Na2Se2 (P63/mmc, Li2O2 type) by measurement -> unit cell a = 4.685 Å, c = 10.53 Å
KGd(WO4)2 (monoclinic, I2/a setting) by measurement -> unit cell a = 7.582 Å, b = 10.374 Å, c = 8.087 Å
Rb3Sc2F5Si4O10 by measurement -> unit cell a = 9.621 Å, b = 8.253 Å, c = 18.388 Å
NaFe3(PO4)2(OH)4(H2O)2 (cyrilovite) by measurement -> unit cell a = 7.32 Å, c = 19.4 Å
Pb2NiWO6 (powder, cubic perovskite, synthesised at high pressure, 298 K) by measurement -> unit cell a = 7.977 Å
Sc (P63/mmc, α, hcp) by measurement -> unit cell a = 3.309 Å, c = 5.273 Å
BaRh4Sb10Sn2 (Im-3, powder, filled skutterudite) by measurement -> unit cell a = 9.306 Å
Pb3Zn3(TeO6)(VO4)2 (P321, trigonal) by measurement -> unit cell a = 8.608 Å, c = 5.186 Å
Cs4SnS4(H2O)3 (orthorhombic) by measurement -> unit cell a = 11.674 Å, b = 15.671 Å, c = 17.002 Å
Bi2Pb0.3Sr2Ca2Cu3O10.2347 (ceramic, Bi-2223, nominal composition, sample also contains Bi-2212) by measurement -> unit cell a = 5.365 Å, b = 5.454 Å, c = 37.212 Å
Pb(Ni0.3333Sb0.6667)0.02(Zr0.53Ti0.47)0.98O3 (powder, tetragonal perovskite, calcined powder, coexisting rhombohedral phase) by measurement -> unit cell a = 4.039 Å, c = 4.117 Å
BaGa0.4Fe11.6O19 (ceramic, M-type hexaferrite, sintered with 3 wt% Bi2O3 aid, 298 K) by measurement -> unit cell a = 5.889 Å, c = 23.208 Å
SmS (film, metallic, metallic film) by measurement -> unit cell a = 5.72 Å
Sn (body-centred tetragonal, 298 K) by measurement -> unit cell a = 5.83 Å
PbCd0.25Mn0.25Ta0.5O3 (pyrochlore type, pseudocubic) by measurement -> unit cell a = 10.531 Å
SiO2 (stishovite) by measurement -> unit cell a = 4.179 Å, c = 2.665 Å